Measured properties

As measured, B4C (ceramic, hot-pressed) is found to have a density of 2.503 g/cm³. As measured, Ag2PbBi4Se8 (litochlebite, monoclinic, X-ray density from cell) is found to have a density of 7.9 g/cm³. Pt (fcc, 298 K) was studied experimentally, and its density equals 21.46 g/cm³. Re (293 K) was studied experimentally, and its density equals 21 g/cm³. As measured, FeCO3 is found to have a density of 3.84 g/cm³. As measured, PbSiO3 (amorphous) is found to have a density of 5.98 g/cm³. As measured, Ge (300 K) is found to have a density of 5.325 g/cm³. As measured, Na3Fe(SO4)3(H2O)3 (P-3, ferrinatrite, calculated from unit cell) is found to have a density of 2.55 g/cm³. CoSi (cubic) was studied experimentally, and its density equals 6.65 g/cm³. As measured, Pt (rounded to integer) is found to have a density of 21 g/cm³. As measured, CuCo2S4 (carrollite, mineral, given as specific gravity) is found to have a density of 4.85 g/cm³. As measured, P (red) is found to have a density of 2.27 g/cm³. Pb5Sb8S17 (plagionite, calculated from X-ray cell) was studied experimentally, and its density equals 5.58 g/cm³. PuOCl (tetragonal, 293 K) was studied experimentally, and its density equals 8.81 g/cm³. As measured, Si3N4 (amorphous, film, sputtered, 290 nm thick) is found to have a density of 3.1 g/cm³. CaB2Si2O8 (Pnma, danburite, given as specific gravity) was studied experimentally, and its density equals 3 g/cm³. As measured, RhSbS (pyrite-type derivative, ordered, 298 K) is found to have a density of 7.79 g/cm³. As measured, CrBr3 (hexagonal, 298 K) is found to have a density of 4.68 g/cm³. MgFe2O4 (cubic) was studied experimentally, and its density equals 4.52 g/cm³. Fe2O3 (haematite) was studied experimentally, and its density equals 5.1 g/cm³. CaMoO4 (powellite) was studied experimentally, and its density equals 4.256 g/cm³. Rh50Al46Cu4 (Pm-3m, CsCl-type B2) was studied experimentally, and its density equals 8.4 g/cm³. As measured, Pt (native platinum) is found to have a density of 21.45 g/cm³. Ca2FeMn4Zn2Si2O10(OH)8 (C2, franklinfurnaceite, measured specific gravity) was studied experimentally, and its density equals 3.66 g/cm³. KCl (sylvine, cubic) was studied experimentally, and its density equals 1.99 g/cm³. As measured, Be (α, hcp, 293.2 K) is found to have a density of 1.85 g/cm³. As measured, Pt (initial density of shock-compression samples) is found to have a density of 21.42 g/cm³. As measured, Ba(Gd0.5Re0.5)O3 (perovskite-type) is found to have a density of 7.912 g/cm³. Na4SnBe2Si6O16(OH)4 (sorensenite) was studied experimentally, and its density equals 2.9 g/cm³. As measured, CrUS3 (Pnma, ScYS3 type, directly measured, not X-ray density) is found to have a density of 6.5 g/cm³. As measured, Cr5Si3 is found to have a density of 5.864 g/cm³. As measured, Cu (293 K) is found to have a density of 8.934 g/cm³.